Laboratory data

[measured] PbZn0.25Mn0.25Nb0.5O3 (Pm-3m, cubic perovskite): unit cell = a = 4.028 Å